Values from experiment

When Fe3N (P6322, ε) is measured, the unit cell is a = 4.677 Å, c = 4.371 Å. When TlBa1.2La0.8CuO5 is measured, the unit cell is a = 3.848 Å, c = 9.091 Å. When ZnAl2Te4 (defect chalcopyrite, structure assignment uncertain, 298 K) is measured, the unit cell is a = 5.904 Å, c = 12.05 Å. When Ta (α, cubic) is measured, the unit cell is a = 3.303 Å. When Mo2N1.06 (powder, orthorhombically distorted γ-Mo2N) is measured, the unit cell is a = 4.181 Å, b = 4.125 Å, c = 4.05 Å. Researchers measured Be2(PO4)(OH)(H2O)4 (moraesite) and found that its unit cell is a = 8.553 Å, b = 12.319 Å, c = 7.155 Å. When Hg3AsS4Br (hexagonal) is measured, the unit cell is a = 7.43 Å, c = 9.364 Å. Researchers measured Ag3Co(CN)6 (trigonal) and found that its unit cell is a = 7.03 Å, c = 7.13 Å. When LiNbO3 is measured, the unit cell is a = 5.149 Å, c = 13.863 Å. When GdAl (CeAl type) is measured, the unit cell is a = 9.274 Å, b = 7.679 Å, c = 5.584 Å. Researchers measured Pr3Co11B4 (P6/mmm, Ce3Co11B4 type, 298 K) and found that its unit cell is c = 9.784 Å. When Mn15Si26 (tI164 chimney-ladder) is measured, the unit cell is a = 5.531 Å, c = 65.311 Å. Researchers measured Ca (Fm-3m, ccp, 291 K) and found that its unit cell is a = 5.582 Å. When NaInSnS4 (hexagonal) is measured, the unit cell is a = 3.727 Å, c = 8.56 Å. When Sn4Pb4FeSb2S15 (incaite, triclinic) is measured, the unit cell is a = 5.82 Å, b = 5.78 Å, c = 17.26 Å. When TiPt3 (P63/mmc, D0_24, Ni3Ti type) is measured, the unit cell is a = 5.52 Å, c = 9.029 Å.